Laboratory data

## KTbP4O12 (α)
Experimental results
monoclinic angle β: 91.72 °

## CaK2H4(P2O7)2
Experimental results
monoclinic angle β: 102.87 °

## Cd2VPO7
Experimental results
monoclinic angle β: 97.34 °

## Y2SiO5 (I2/a setting)
Experimental results
monoclinic angle β: 102.65 °

## Fe3(PO4)2(OH)2 (barbosalite)
Experimental results
monoclinic angle β: 118.52 °

## Na4GeSe4(H2O)14 (monoclinic)
Experimental results
monoclinic angle β: 107.4 °

## PmPO4 (monazite)
Experimental results
monoclinic angle β: 104.28 °

## Zr0.9482Y0.0518O1.9741 (powder, monoclinic, transformed from tetragonal by grinding, before hydrothermal treatment)
Experimental results
monoclinic angle β: 98.61 °

## Li3TaO4 (β (low-temperature))
Experimental results
monoclinic angle β: 117.05 °

## SnCl2(H2O)2 (I, 297 K)
Experimental results
monoclinic angle β: 114.91 °

## KPrSiSe4 (monoclinic)
Experimental results
monoclinic angle β: 108.26 °

## Al2Si4O10(OH)2 (pyrophyllite, 2M1)
Experimental results
monoclinic angle β: 99.92 °

## CaGaF5 (α, CaCrF5 type)
Experimental results
monoclinic angle β: 115.2 °

## VO2 (powder, M1 (monoclinic, MoO2 type), 295 K)
Experimental results
monoclinic angle β: 122.61 °

## As3S5AlCl4
Experimental results
monoclinic angle β: 104 °

## Na0.55Mn2O4(H2O)1.5 (powder, birnessite, 298 K)
Experimental results
monoclinic angle β: 103.18 °

## Ca2(In0.5Fe0.5)(PO4)(P2O7)
Experimental results
monoclinic angle β: 99.95 °

## Tl2Mo7O22
Experimental results
monoclinic angle β: 125.2 °

## NaB3O5 (β, 295 K)
Experimental results
monoclinic angle β: 90.5 °

## Pb4Cu(SO4)(OH)8 (elyite)
Experimental results
monoclinic angle β: 100.43 °

## OsAsS (arsenopyrite type, 298 K)
Experimental results
monoclinic angle β: 111.9 °

## CaTiSiO5 (titanite)
Experimental results
monoclinic angle β: 120 °

## K3BAs2 (monoclinic)
Experimental results
monoclinic angle β: 111.68 °

## Co2Al9 (monoclinic)
Experimental results
monoclinic angle β: 94.76 °

## NaIn(WO4)2 (wolframite type)
Experimental results
monoclinic angle β: 91.2 °

## Ca2Al1.5Mn1.5(SiO4)3OH (piemontite)
Experimental results
monoclinic angle β: 115.7 °

## C(N3)3SbCl6
Experimental results
monoclinic angle β: 113.4 °

## As2Se3 (high-pressure modification, As2Te3 type)
Experimental results
monoclinic angle β: 95 °

## OsP4 (r (CdP4 type), 298 K)
Experimental results
monoclinic angle β: 80.43 °

## CaZrSi6O15(H2O)3 (armstrongite)
Experimental results
monoclinic angle β: 103.41 °

## NaCa2Mg5(AlSi7O22)F2 (fluor-edenite (tremolite type))
Experimental results
monoclinic angle β: 104.83 °

## Na3AgSnS4 (monoclinic)
Experimental results
monoclinic angle β: 103.71 °